## Ag0.497Pd0.503 (polycrystal, 350 K)
Experimental results
resistivity: 32 μΩ cm

## Re (hcp)
Experimental results
resistivity: 18.5 μΩ cm

## Ti0.9894Al0.0106 (hcp, 273 K)
Experimental results
resistivity: 55.9 μΩ cm

## Be (residual resistivity subtracted, 295 K)
Experimental results
resistivity: 3.25 μΩ cm

## Ce (P63/mmc, α-La type, 298 K)
Experimental results
resistivity: 82.8 μΩ cm

## Cu (electrical conductivity, rounded value, 273 K)
Experimental results
resistivity: 1.54 μΩ cm

## In (295 K)
Experimental results
resistivity: 8.77 μΩ cm

## U (orthorhombic, 293 K)
Experimental results
resistivity: 26.3 μΩ cm

## V (Im-3m, bcc, ideal resistivity, impurity part subtracted, 273.15 K)
Experimental results
resistivity: 18.2 μΩ cm

## Fe (α, 293 K)
Experimental results
resistivity: 10.1 μΩ cm

## Pt0.949Ir0.051 (293 K)
Experimental results
resistivity: 19.6 μΩ cm

## NiTi (martensite, approximate)
Experimental results
resistivity: 70 μΩ cm